Experimental results

Ga0.39In0.61As (polycrystal, direct, n = 5e16 to 2.5e18 cm-3, photoconductivity, 100 K) | measured | band gap 0.73 eV
CuFeS2 (chalcopyrite) | measured | band gap 0.53 eV
Pb0.99Ge0.01Te (53 K) | measured | band gap 0.21 eV
SiC (R3m, 15R, indirect) | measured | band gap 2.99 eV
Hg0.7Cd0.3Te | measured | band gap 0.24 eV
(Cs6Cl)2Cs5(Ga15Ge9Se48) (tetragonal) | measured | band gap 2.91 eV
YFeO3 | measured | band gap 2.43 eV
CrSi2 (film, indirect, polycrystalline film, assignment disputed, optical absorption, 298 K) | measured | band gap 0.35 eV